Si (p-type Si, with Er) by measurement -> Schottky barrier for holes 0.68 eV